Experimental results

[lab-measured] Al2SiO5 (at 589 nm, kyanite, triclinic, single value for biaxial crystal): refractive index = 1.722
[lab-measured] AlN (film, at 633 nm, sputtered film): refractive index = 2.11
[lab-measured] SrSO4 (at 589 nm, orthorhombic, middle principal value): refractive index = 1.6231
[lab-measured] Cd2MgCl6(H2O)12 (at 589 nm, least principal value, 298 K): refractive index = 1.49
[lab-measured] C (Fd-3m, at 10600 nm, diamond, CVD): refractive index = 2.38
[lab-measured] CaAs2O6 (at 589 nm, greatest principal value): refractive index = 1.635
[lab-measured] Ag3AsS3 (at 633 nm, in the basal plane): refractive index = 2.98
[lab-measured] KCl (at 656.3 nm, 291 K): refractive index = 1.4872